[measured] SiC (P63mc, film, 4H, Z1/Z2 level, carbon-vacancy related, epilayer, for C vacancy): defect level below the conduction band = 0.62 eV